Task: give the experimental result for BeAl2O4 (alexandrite, Cr-doped laser rod).
Answer: thermal conductivity 23 W/(m K)

Q: What thermal conductivity has been measured for Cu (99.9% pure, 773 K)?
A: 360 W/(m K).

Task: give the experimental result for BeO (ceramic, substrate ceramic, density 2.9 g/cm3).
Answer: thermal conductivity 260 W/(m K)

Task: give the experimental result for Al (500 K).
Answer: thermal conductivity 237 W/(m K)

Q: What thermal conductivity has been measured for La (polycrystal, 200 K)?
A: 12 W/(m K).

Task: give the experimental result for PbTe (n-type, doped with 0.25% Bi, 373 K).
Answer: thermal conductivity 2.8 W/(m K)

Task: give the experimental result for Y3Al5O12 (Ia-3d, ceramic, garnet, Nd-doped, about 1 at.%, 293 K).
Answer: thermal conductivity 10.4 W/(m K)

Q: What thermal conductivity has been measured for Mg1.08Fe0.92SiO4 (polycrystal, olivine, 298 K)?
A: 3.44 W/(m K).

Q: What thermal conductivity has been measured for PbTiO3 (330 K)?
A: 3.8 W/(m K).

Task: give the experimental result for Hg (solid, in the basal plane, 80 K).
Answer: thermal conductivity 29 W/(m K)

Q: What thermal conductivity has been measured for Al0.9888Mg0.0112 (at solidus, along solidification direction, 918 K)?
A: 204 W/(m K).

Q: What thermal conductivity has been measured for Bi (film, thin film)?
A: 5.2 W/(m K).

Task: give the experimental result for Ni.
Answer: thermal conductivity 91.9 W/(m K)

Task: give the experimental result for TiB2 (hexagonal).
Answer: thermal conductivity 96 W/(m K)

Task: give the experimental result for BN (ceramic, hexagonal).
Answer: thermal conductivity 33 W/(m K)

Task: give the experimental result for AlN (film, 206.8 nm thick, thermal ALD on silicon at 350 C).
Answer: thermal conductivity 240.77 W/(m K)